| formula | cohesive energy [kcal/mol], lab-measured |
|---|---|
| Lu (heat of atomization at 298 K, 298 K) | 95 |